Experiments find that Mg0.9666Ni0.0334O (Fm-3m, powder, rock salt (MgO type), high-surface-area powder, outgassed at 800 C, 293 K) has a unit cell of a = 4.21 Å.

Experiments find that NiAsS (Pa-3, gersdorffite-Pa3, pyrite type) has a unit cell of a = 5.705 Å.

Experiments find that Al2(OH)2(UO2)(PO4)2(H2O)8 (furongite) has a unit cell of a = 17.87 Å, b = 14.18 Å, c = 12.18 Å.

Experiment gives KCu2(CN)3(H2O) a unit cell of a = 12.105 Å, b = 8.2 Å, c = 7.5 Å.

Experiment gives Li4SnS4 (orthorhombic) a unit cell of a = 14.305 Å, b = 7.899 Å, c = 6.328 Å.

Experiments find that K8Ge44 (Pm-3n, type I clathrate, first reported as K8Ge46, composition later revised) has a unit cell of a = 10.71 Å.

Experiments find that CuKPO4 has a unit cell of b = 6.742 Å.

Experiment gives LaFeO3 (ceramic, orthorhombic perovskite, 298 K) a unit cell of a = 5.558 Å, b = 7.85 Å, c = 5.547 Å.

Experiment gives KTaO3 (perovskite (E2_1), indexed as cubic perovskite type) a unit cell of a = 3.99 Å.

Experiments find that PrZn (Pm-3m, B2) has a unit cell of a = 3.692 Å.

Experiments find that TaC (fcc) has a unit cell of a = 4.455 Å.

Experiment gives GdSrNiO4 (I4/mmm, K2NiF4 type) a unit cell of a = 3.768 Å, c = 12.23 Å.

Experiment gives NaMn(PO4)(OH)(H2O)2 (ercitite) a unit cell of a = 5.362 Å, b = 19.89 Å, c = 5.362 Å.

Experiments find that K2Pt(CN)4Br0.3(H2O)3 has a unit cell of a = 9.87 Å.

Experiment gives NbB (Bf) a unit cell of a = 3.3 Å, b = 8.72 Å, c = 3.17 Å.

Experiments find that TbTl (Pm-3m, CsCl type, 298 K) has a unit cell of a = 3.76 Å.

Experiment gives C70 (orthorhombic low-temperature modification) a unit cell of a = 10.02 Å, b = 17.35 Å, c = 18.53 Å.

Experiment gives Li2ZrF6 (P-31m) a unit cell of a = 4.97 Å, c = 4.66 Å.

Experiment gives Lu2O3 (B-type) a unit cell of a = 13.7 Å, b = 3.41 Å, c = 8.425 Å.

Experiments find that CdBr2 (hexagonal cell) has a unit cell of a = 3.95 Å, c = 18.67 Å.

Experiments find that Mg (298 K) has a unit cell of a = 3.209 Å, c = 5.21 Å.

Experiment gives AlPO4(H2O)2 (variscite) a unit cell of a = 9.85 Å, b = 9.55 Å, c = 8.5 Å.

Experiments find that Zn(H2O)6SiF6 (J6_1 type) has a unit cell of a = 9.33 Å, c = 9.65 Å.

Experiment gives O (γ-O, low-temperature phase, stable above 43.6 K) a unit cell of a = 6.83 Å.